Task: give the experimental result for Ca2MgSi2O7 (akermanite).
Answer: heat of fusion 123.6 kJ/mol

Task: give the experimental result for Ca.
Answer: heat of fusion 9.344 kJ/mol

Q: What heat of fusion has been measured for BaSO4 (cubic)?
A: 40.58 kJ/mol.

Q: What heat of fusion has been measured for PbCl2?
A: 23.6 kJ/mol.

Task: give the experimental result for Sb2S3 (Pnma, D5_8 type).
Answer: heat of fusion 40.6 kJ/mol

Task: give the experimental result for MnCl2.
Answer: heat of fusion 37.6 kJ/mol

Task: give the experimental result for HgI2.
Answer: heat of fusion 18.9 kJ/mol

Q: What heat of fusion has been measured for Cu?
A: 13.02 kJ/mol.